According to lab measurements, GaSb (zincblende, 298 K) has a heat capacity of 48.6 J/(mol K).
According to lab measurements, Mo (298 K) has a heat capacity of 24.06 J/(mol K).
According to lab measurements, Fe7S8 (pyrrhotite, 273 to 373 K) has a heat capacity of 395.2 J/(mol K).
In the laboratory, Sn (288 K) shows a heat capacity of 26.5 J/(mol K).
According to lab measurements, Pt (298 K) has a heat capacity of 26.57 J/(mol K).
According to lab measurements, Ho (hcp, 293 K) has a heat capacity of 26.9 J/(mol K).
In the laboratory, DyCl3 (298.15 K) shows a heat capacity of 97.1 J/(mol K).
In the laboratory, CF0.237 (fluorine-intercalated graphite, 300 K) shows a heat capacity of 13.32 J/(mol K).
According to lab measurements, K (bcc, 298 K) has a heat capacity of 29 J/(mol K).
In the laboratory, B4C (rhombohedral) shows a heat capacity of 52 J/(mol K).
In the laboratory, Cu2SnS3 (300 K) shows a heat capacity of 151 J/(mol K).
According to lab measurements, TiN has a heat capacity of 36.2 J/(mol K).